Laboratory data

[experimental] B2H6: heat of fusion = 4.5 kJ/mol
[experimental] Fe: heat of fusion = 14.88 kJ/mol
[experimental] ZnBr2 (tetragonal): heat of fusion = 15.6 kJ/mol
[experimental] CsNbCl6: heat of fusion = 15.7 kJ/mol
[experimental] MnS (α): heat of fusion = 26.1 kJ/mol
[experimental] FeB (orthorhombic): heat of fusion = 62.6 kJ/mol
[experimental] In: heat of fusion = 3.26 kJ/mol
[experimental] Mn: heat of fusion = 13.39 kJ/mol
[experimental] CaBr2: heat of fusion = 29.1 kJ/mol
[experimental] H2O (hexagonal ice): heat of fusion = 6.01 kJ/mol
[experimental] K2SiO3: heat of fusion = 50.2 kJ/mol
[experimental] FeS (γ): heat of fusion = 32.3 kJ/mol
[experimental] Na2SO4(H2O)10 (melts in its own water of crystallisation): heat of fusion = 69 kJ/mol
[experimental] MoF6 (bcc, under its own vapour pressure): heat of fusion = 4.327 kJ/mol
[experimental] Ni: heat of fusion = 17.79 kJ/mol
[experimental] Ti3O5 (β): heat of fusion = 138.07 kJ/mol
[experimental] H2O (ice, at 0 °C): heat of fusion = 6 kJ/mol
[experimental] H3BO3: heat of fusion = 22.3 kJ/mol
[experimental] H2S: heat of fusion = 2.377 kJ/mol
[experimental] P (white α): heat of fusion = 0.659 kJ/mol
[experimental] HgBr2 (orthorhombic): heat of fusion = 17.9 kJ/mol
[experimental] Cd: heat of fusion = 6.11 kJ/mol
[experimental] Ge (Fd-3m, diamond): heat of fusion = 36.95 kJ/mol
[experimental] CdMg: heat of fusion = 12.1 kJ/mol